In the laboratory, MgO shows a formation enthalpy of -143 kcal/mol.

According to lab measurements, Zr5Si4 (298 K) has a formation enthalpy of -195 kcal/mol.

According to lab measurements, CaSiO3 (wollastonite (β), 298 K) has a formation enthalpy of -379 kcal/mol.

In the laboratory, K2SO4 shows a formation enthalpy of -339 kcal/mol.

According to lab measurements, H3AsO4 (291 K) has a formation enthalpy of -215 kcal/mol.

According to lab measurements, LiNO3 (298 K) has a formation enthalpy of -115 kcal/mol.

According to lab measurements, Cu3Sn has a formation enthalpy of -8 kcal/mol.

According to lab measurements, NaF (298 K) has a formation enthalpy of -137 kcal/mol.

In the laboratory, PbSO4(PbO)2 (298 K) shows a formation enthalpy of -344 kcal/mol.

In the laboratory, BaH2 (298 K) shows a formation enthalpy of -41 kcal/mol.

In the laboratory, TiTe2 shows a formation enthalpy of -51 kcal/mol.

According to lab measurements, NbCr2 (298 K) has a formation enthalpy of -5 kcal/mol.

According to lab measurements, PuS (298 K) has a formation enthalpy of -105 kcal/mol.

According to lab measurements, Sn(SO4)2 (298 K) has a formation enthalpy of -389 kcal/mol.

According to lab measurements, H6K3Al5(PO4)8(H2O)18 (K-taranakite) has a formation enthalpy of -4520 kcal/mol.

In the laboratory, Mg(OH)2 (brucite, 298 K) shows a formation enthalpy of -222 kcal/mol.

In the laboratory, Na2B6O10 (polycrystal, 298 K) shows a formation enthalpy of -1090 kcal/mol.

According to lab measurements, B2O3 (crystalline, 298 K) has a formation enthalpy of -304 kcal/mol.

In the laboratory, NaH2PO2 (298 K) shows a formation enthalpy of -200 kcal/mol.

According to lab measurements, CoBr2 (CdI2 type, 298 K) has a formation enthalpy of -53 kcal/mol.

In the laboratory, BaO2 (298 K) shows a formation enthalpy of -152 kcal/mol.

According to lab measurements, CrCl3 (298 K) has a formation enthalpy of -133 kcal/mol.

According to lab measurements, UO2Cl2(H2O)3 (298 K) has a formation enthalpy of -521 kcal/mol.

According to lab measurements, BaCl2 has a formation enthalpy of -197 kcal/mol.